Experimental results

By experiment, one obtains for GaAs (F-43m, zincblende) a zone-centre TO phonon of 33 meV.
Measurements on InSb (F-43m, zincblende) yield a zone-centre TO phonon of 22 meV.
Measurements on Ga0.92Al0.08As (GaAs-like mode, 300 K) yield a zone-centre TO phonon of 33 meV.
By experiment, one obtains for Ga0.5In0.5Sb (polycrystal, 300 K) a zone-centre TO phonon of 27 meV.